- Ta2N (hexagonal): unit cell (measured) a = 3.07 Å
- MnCe4S7 (Ce6Al3.33S14 type): unit cell (measured) a = 10.217 Å, c = 5.66 Å
- Ge0.2Na0.8Sb0.8Te1.8 (cubic, metastable, quenched): unit cell (measured) a = 6.282 Å
- GeV4S8 (cubic): unit cell (measured) a = 9.655 Å
- Cr7C3 (hexagonal): unit cell (measured) c = 4.523 Å
- Ni20Fe3B6 (Fm-3m, Cr23C6 type (tau), metastable): unit cell (measured) a = 10.501 Å
- Fe3C (orthorhombic cell): unit cell (measured) a = 5.09 Å, c = 4.52 Å
- RhAl (Pm-3m, CsCl type): unit cell (measured) a = 2.98 Å
- ZnS (F-43m, sphalerite): unit cell (measured) a = 5.392 Å
- PbZrO3 (perovskite pseudocell, c/a 0.988): unit cell (measured) a = 4.15 Å
- Mn1.9P (P-62m): unit cell (measured) a = 6.059 Å, c = 3.44 Å
- EuS (fcc, 298 K): unit cell (measured) a = 5.968 Å
- Ag0.81Ce3SnS7 (hexagonal, 530 K): unit cell (measured) a = 10.299 Å, c = 6.041 Å
- ZnO (P63mc, wurtzite, bulk): unit cell (measured) c = 5.206 Å
- Al2Si4O10(OH)2 (powder, pyrophyllite 2M, natural sample): unit cell (measured) a = 5.172 Å, b = 8.958 Å, c = 18.676 Å
- ErCrB4 (powder, YCrB4 type): unit cell (measured) b = 11.44 Å, c = 3.433 Å
- PbBi4Te4S3 (clogauite-36H): unit cell (measured) a = 4.278 Å, c = 70.4 Å
- KNO3 (425 K): unit cell (measured) a = 5.4 Å
- NbN (fcc, stoichiometric): unit cell (measured) a = 4.392 Å
- U3O8 (β, orthorhombic): unit cell (measured) a = 7.07 Å, b = 11.45 Å, c = 8.3 Å
- YBa2Cu4O8 (orthorhombic): unit cell (measured) a = 3.84 Å, c = 27.2 Å
- ZnFe(OH)(SO4)2(H2O)7 (zincobotryogen): unit cell (measured) a = 10.517 Å, b = 17.847 Å, c = 7.133 Å
- MgRh1.5Fe0.5O4 (Fd-3m, polycrystal, spinel): unit cell (measured) a = 8.464 Å
- Pd2MnSb0.9Sn0.1: unit cell (measured) a = 6.416 Å
- Ca5(PO4)3Cl (chlorapatite, hexagonal (pseudohexagonal) cell; true temperature possibly slightly lower, 817 K): unit cell (measured) a = 9.668 Å, c = 6.823 Å
- Ba4.2Nd9.2Ti18O54 (ceramic, subcell, ignoring doubled c): unit cell (measured) c = 3.845 Å
- Cr2MgO4 (Fd-3m, spinel): unit cell (measured) a = 8.33 Å
- GdB2 (P6/mmm, AlB2 type): unit cell (measured) a = 3.318 Å
- Ni3S4 (cubic): unit cell (measured) a = 9.46 Å
- (NH4)2MnF5 (orthorhombic): unit cell (measured) a = 6.2 Å, b = 7.94 Å
- Ba5Si8O21 (monoclinic): unit cell (measured) c = 13.915 Å
- C60 (ccp (face-centred cubic), 298 K): unit cell (measured) a = 14.2 Å